Values from experiment

composition, source, static permittivity
"SrO (Fm-3m, rocksalt)", measured, 13.1
"PbZrO3 (ceramic, at 1 MHz)", measured, 200
LiTaO3 (for X112°-Y SAW cut), measured, 42
"H2O (ice, annealed, in the basal plane, 252.95 K)", measured, 96.4
"SiO2 (amorphous, at 100 Hz to 10 GHz, 298 K)", measured, 3.78
"LiNbO3 (free (constant stress), along a)", measured, 84
"ZnSe (polycrystal, CVD, microwave)", measured, 8.98
"BaHf0.5Ti0.5O3 (amorphous, film, at 100 kHz, as deposited at 400 C, approximate)", measured, 18
ZnTe, measured, 10.3
"HfO2 (film, 11 nm film)", measured, 11
"BaTiO3 (ceramic, tetragonal perovskite, poled, clamped (constant strain), parallel to poling axis)", measured, 1260
"NaNO2 (mm2, clamped, X2 as polar axis, along X3)", measured, 8
"CdTe (F-43m, sphalerite)", measured, 10.29
"Si3N4 (amorphous, film, CVD deposited)", measured, 7.2
"KAlSi3O8 (orthoclase, at MHz frequencies)", measured, 5.6
"Pb(Mg0.3333Nb0.6667)O3 (film, perovskite, at 10 kHz, zero bias, 200 nm epitaxial film on SrRuO3/SrTiO3, 298 K)", measured, 1100
"BaTiO3 (4mm, clamped, along c)", measured, 56
"Mg1.92Cu0.08SiO4 (ceramic, at microwave frequency)", measured, 6.35
LiF, measured, 8.8
"RbHSO4 (component 11, at 100 kHz, along a, 298 K)", measured, 7
"Al2O3 (at 1 MHz, 298 K)", measured, 8.9
"NaNO2 (along a, 298 K)", measured, 6
"PbBr2 (Pnma, C23, at 0.5 to 1 MHz)", measured, 30
MgF2 (radar frequency), measured, 5.5
"KH2AsO4 (tetragonal, small-signal, along c, 298 K)", measured, 22
"Mg4Nb2O9 (ceramic, microwave frequency, sintered at 850 C with 3 wt% LiF)", measured, 12.6
"Sr(Tb0.5Ta0.5)O3 (ceramic, perovskite, microwave frequency)", measured, 29
"Ba2NaNb5O15 (orthorhombic, tungsten bronze type, along c, 298 K)", measured, 43
"Ca2B6O11(H2O)5 (colemanite, tensor component 33, at 1 kHz, along c, 293 K)", measured, 25
"CaCO3 (calcite, static (infinite wavelength), along c)", measured, 8.29
"PbZr0.53Ti0.47O3 (film, perovskite, approximate, sol-gel film on platinized Si, made with 2.5-20 mole % excess PbO, fired at 750 C)", measured, 2500
"S (eps11, at 0.1-1 kHz, along a, 298 K)", measured, 3.75